Experiment gives Y5Ge3 (characteristic temperature) a Debye temperature of 175 K.

Experiments find that Se (hexagonal) has a Debye temperature of 150 K.

Experiments find that Zn (low-temperature limit, calorimetric) has a Debye temperature of 317 K.

Experiment gives Ar (solid, low-temperature T^3 fit, calorimetric) a Debye temperature of 92 K.